Measured properties

When Mg2SiO4 (mean M-X distance, for Mg-O) is measured, the bond length is 2.119 Å. Researchers measured Al2TiO5 (Cmcm, tialite, M1 site, shortest distance, for Ti-O) and found that its bond length is 1.821 Å. When K6C60 (powder, bcc, for K-K) is measured, the bond length is 4.06 Å. When Pb0.45Ca0.55Fe0.5Nb0.2Ta0.3O3 (ceramic, perovskite, mean over mixed Fe/Nb/Ta B site, for B-O) is measured, the bond length is 1.9693 Å. When NaAlSi3O8 (P-1, low albite, mean over T1(0) tetrahedron, for Al-O) is measured, the bond length is 1.75 Å. Researchers measured TlCl (for Tl-Cl) and found that its bond length is 3.32 Å. Researchers measured LiI (Fm-3m, NaCl type, for Li-I) and found that its bond length is 3.01 Å. When UGa2 (P6/mmm, AlB2 type, for U-Ga, 298 K) is measured, the bond length is 3.15 Å. When V5O9 (mean in octahedron 1 (V1-V2), for V-O) is measured, the bond length is 1.969 Å. Researchers measured K2MnCl4(H2O)2 (four equal bonds, for Mn-Cl) and found that its bond length is 2.531 Å. Researchers measured Na12Mg7(SO4)13(H2O)15 (R-3, loeweite, S(1) site, shortest, for S-O) and found that its bond length is 1.455 Å. When Na2Mn3Cl8 (R-3m, powder, longer of two Mn-Cl distances, for Mn-Cl, 300 K) is measured, the bond length is 2.594 Å. When Ra (Im-3m, bcc, for Ra-Ra, 293 K) is measured, the bond length is 4.458 Å. When NaSn2F5 (average of the three bonds in the pyramidal Sn(II) site, for Sn-F) is measured, the bond length is 2.12 Å. When ZnMn3O7(H2O)3 (one of two listed Mn-O distances, for Mn-O) is measured, the bond length is 1.94 Å. When Pb2Bi2Se5 (film, hP9, for Bi-Se) is measured, the bond length is 3.11 Å.